Reported measurements

Task: give the experimental result for NiCr2O4 (spinel, tetragonally distorted, ferrimagnetic ordering, labelled Néel temperature).
Answer: Curie temperature 72 K

Task: give the experimental result for MgFe2O4 (spinel).
Answer: Curie temperature 588 K

Q: What Curie temperature has been measured for Ga0.91Mn0.09As (film, as grown, unannealed; composition from total Mn concentration)?
A: 90 K.

Task: give the experimental result for La0.6Ca0.4MnO3 (ceramic, perovskite).
Answer: Curie temperature 260 K

Task: give the experimental result for MnSi (P213, helimagnetic ordering, long-period spiral below Tc).
Answer: Curie temperature 29 K

Task: give the experimental result for Ga0.965Mn0.035As (film, zincblende, 150 nm epitaxial film on GaAs(001), compressively strained).
Answer: Curie temperature 60 K

Q: What Curie temperature has been measured for CeAgSb2 (P4/nmm, ZrCuSi2 type)?
A: 9.6 K.

Q: What Curie temperature has been measured for Co1.7Fe0.6Ti0.7O4 (spinel)?
A: 275 K.

Task: give the experimental result for Y2Co14B.
Answer: Curie temperature 1016 K

Q: What Curie temperature has been measured for Ni2Mn1.4In0.44Si0.16 (polycrystal, austenite, austenite phase, transforms to martensite on cooling)?
A: 268 K.

Q: What Curie temperature has been measured for Eu0.6Y2.4Ga1.1Fe3.9O12?
A: 400 K.

Task: give the experimental result for ErOs2 (P63/mmc, MgZn2 type).
Answer: Curie temperature 3 K

Q: What Curie temperature has been measured for Nd0.7Sr0.3MnO3 (approximate value)?
A: 200 K.

Q: What Curie temperature has been measured for Tb?
A: 210 K.

Q: What Curie temperature has been measured for Ni50.9Mn27.1Ga22.0 (fibre, 60-100 um diameter)?
A: 371 K.

Task: give the experimental result for Mn1.01Bi0.50Sb1.53Te3.95 (EDS composition).
Answer: Curie temperature 26 K